Laboratory data

## TiAl (γ, 973 K)
Experimental results
Young's modulus: 135 GPa

## ZnS (CVD)
Experimental results
Young's modulus: 74 GPa

## W (polycrystal, wire)
Experimental results
Young's modulus: 416 GPa

## Si (derived from stiffness constants, along [111])
Experimental results
Young's modulus: 186 GPa

## Zr0.5Nb0.5C (cubic, 300 to 700 K)
Experimental results
Young's modulus: 470 GPa

## ZnO (polycrystal, hexagonal, isotropic average from single-crystal data, 293 K)
Experimental results
Young's modulus: 122 GPa

## Al87Co8.7Y4.3 (amorphous)
Experimental results
Young's modulus: 55 GPa

## SiO2 (amorphous, fused silica glass)
Experimental results
Young's modulus: 72 GPa

## Cu (polycrystal, hard-drawn wire)
Experimental results
Young's modulus: 117 GPa

## ZnS (grade ZnS(m))
Experimental results
Young's modulus: 88 GPa

## TiNiSn (polycrystal, half-Heusler, hot-pressed)
Experimental results
Young's modulus: 172 GPa

## Ni3Si (film, average for polycrystalline thin film)
Experimental results
Young's modulus: 139 GPa